According to lab measurements, Al2O3 (commercial alumina fibre, typical value) has a Young's modulus of 380 GPa.
In the laboratory, SiC (ceramic, hot pressed, typical of literature values, 293 K) shows a Young's modulus of 440 GPa.
In the laboratory, Ir (along [111]) shows a Young's modulus of 662 GPa.
According to lab measurements, TiB2 (ceramic, ceramic of density 4.48 g/cm3) has a Young's modulus of 538 GPa.
According to lab measurements, SiC (ceramic, indicative value) has a Young's modulus of 420 GPa.
According to lab measurements, Mo has a Young's modulus of 332.5 GPa.
In the laboratory, Al2O3 (ceramic, 99% purity, sintered, about 96% dense) shows a Young's modulus of 359 GPa.
In the laboratory, Al2O3 (ceramic, 0 to 5% porosity, 294 K) shows a Young's modulus of 365 GPa.